formula, source, hyperfine field [T]
"Fe2O3 (hematite, bulk (coarse-grained) value, for Fe, 298 K)", lab-measured, 52
"CoO (57Fe2+ probe in CoO host, for Fe, 169 K)", lab-measured, 20
"TmFe4B (2d+2c sites, 0 B neighbours, for Fe, 300 K)", lab-measured, 19
Fe (for Fe), lab-measured, 34.2
"Fe3O4 (magnetite, higher-field sextet of two, natural partially oxidized sample, for Fe, 298 K)", lab-measured, 49.3
"GdFe2 (for Gd, 4.2 K)", lab-measured, 43.33
"RbFeF3 (powder, site II, stress-free, for Fe, 81 K)", lab-measured, 17.3
"Gd3Fe28Cr1 (Fe site type 4, for Fe, 4.2 K)", lab-measured, 31.1
"Sr0.7Nd0.3Fe11.7Co0.3O19 (P63/mmc, powder, magnetoplumbite, 4f2 site, for Fe, 298 K)", lab-measured, 51.3
"FeOOH (Pnma, goethite (α), for Fe, 77 K)", lab-measured, 50
"ErFe4B (Er site, for Er, 4.2 K)", lab-measured, 854.5
"Fe (Im-3m, bcc (α), for Fe, 4 K)", lab-measured, 33.8
"YBa2(Cu0.984Fe0.016)3O6 (Cu(1) site, local field perpendicular to c, for Cu, 4.2 K)", lab-measured, 0.16
"Gd2Fe14B (4e site, for Fe, 4.2 K)", lab-measured, 32.1
"La2Co14B (8j2 site, for Co, in the basal plane, 4.2 K)", lab-measured, 12.95
"YFe0.25Cr0.75O3 (powder, orthorhombic perovskite, octahedral site, sextet with 74% area, for Fe, 77 K)", lab-measured, 47.9